Values from experiment

Experiments find that Al (highest-purity specimen, 100 K) has a thermal conductivity of 300 W/(m K).

Experiment gives As2S3 (amorphous, 295 K) a thermal conductivity of 0.18 W/(m K).

Experiment gives Al (moderate temperatures, up to 400 F) a thermal conductivity of 221.5 W/(m K).

Experiment gives BeO (ceramic, over 99% pure, over 99% dense, highest attained, 298 K) a thermal conductivity of 310 W/(m K).

Experiment gives Si (film, polycrystalline, LPCVD, 1 um thick, P-doped 2.4e19 cm-3, 300 K) a thermal conductivity of 57.5 W/(m K).

Experiment gives Pb (foil) a thermal conductivity of 33 W/(m K).

Experiments find that Cu (293 K) has a thermal conductivity of 386.5 W/(m K).

Experiment gives Ag a thermal conductivity of 405 W/(m K).

Experiments find that Be has a thermal conductivity of 193 W/(m K).

Experiments find that Bi0.48Sb1.52Te2.91Se0.09 (polycrystal, p-type, Pb-doped, pressed powder, along pressing direction, 426 K) has a thermal conductivity of 1.66 W/(m K).

Experiment gives Hf (673 K) a thermal conductivity of 20.7 W/(m K).

Experiment gives Al2O3 (polycrystal, 1500 K) a thermal conductivity of 5.66 W/(m K).

Experiment gives Sn a thermal conductivity of 61.7 W/(m K).

Experiments find that U (1000 K) has a thermal conductivity of 43.9 W/(m K).

Experiments find that ZrO2 (ceramic, sintered, bulk density 5.4 g/cm3, 373 K) has a thermal conductivity of 1.86 W/(m K).

Experiments find that Al (film, 60 nm thick polycrystalline film, size-effect reduced, along in-plane, 300 K) has a thermal conductivity of 173 W/(m K).